Measured properties

## PF2Br
Measured results
melting point: -133.8 °C